Band gap
- RhSe2: 0.6 eV
- KHgSbSe3: 1.85 eV